Measured properties

- Cu (polycrystal, electrodeposited from cyanide bath, no addition agents): resistivity (measured) 1.79 μΩ cm
- Zn57Mg34Er9 (icosahedral quasicrystal, electrical conductivity, 298 K): resistivity (measured) 162.1 μΩ cm
- Ca (polycrystal, 80 K): resistivity (measured) 0.65 μΩ cm
- Sn (β-Sn (white), 293 K): resistivity (measured) 11 μΩ cm
- Tl (given as conductivity): resistivity (measured) 18.2 μΩ cm
- Ca (298 K): resistivity (measured) 3.42 μΩ cm
- CrSi (cubic): resistivity (measured) 129.5 μΩ cm
- YBa2Cu3O7 (optimally doped, oxygen content 7-delta, along b, 298 K): resistivity (measured) 80 μΩ cm
- Pb (conductivity, pure, 373 K): resistivity (measured) 27.9 μΩ cm
- Cd (298 K): resistivity (measured) 6.81 μΩ cm
- Cu (annealed, 273 K): resistivity (measured) 1.584 μΩ cm
- W (conductivity, ideal phonon-limited part, 300 K): resistivity (measured) 5.29 μΩ cm
- K (273 K): resistivity (measured) 6.64 μΩ cm
- Ni (300 K): resistivity (measured) 7.16 μΩ cm
- Pd (298 K): resistivity (measured) 10.9 μΩ cm
- Pd0.62Cr0.38 (slowly cooled, maximum of alloy series, 373 K): resistivity (measured) 133 μΩ cm
- Pu (Fm-3m, delta, fcc, high-temperature phase, not at room temperature): resistivity (measured) 103 μΩ cm
- Co (293 K): resistivity (measured) 5.25 μΩ cm
- Ce (P63/mmc, beta (dhcp), zero field, 84.5 K): resistivity (measured) 69.65 μΩ cm
- Ru (P63/mmc, hcp, along c, 293 K): resistivity (measured) 5.73 μΩ cm
- Li0.9953Mg0.0047 (295 K): resistivity (measured) 10.27 μΩ cm
- Li (ideal, residual resistivity subtracted, 80 K): resistivity (measured) 0.995 μΩ cm
- GdSi2 (orthorhombic, distorted ThSi2 type): resistivity (measured) 263 μΩ cm
- Be (293 K): resistivity (measured) 3.56 μΩ cm
- Cu0.7561Au0.2439 (400 K): resistivity (measured) 11.94 μΩ cm
- Al (under normal conditions): resistivity (measured) 2.709 μΩ cm
- Mn (293 K): resistivity (measured) 143.5 μΩ cm
- U (polycrystal, α, 99.86% pure, rolled strip annealed 8 h at 600 °C, 90 K): resistivity (measured) 11.45 μΩ cm
- Pt0.778Cu0.222: resistivity (measured) 50 μΩ cm
- Pt0.75Ir0.25 (293 K): resistivity (measured) 33 μΩ cm
- Co (973.2 K): resistivity (measured) 48 μΩ cm
- Bi (rhombohedral, 373 K): resistivity (measured) 160.2 μΩ cm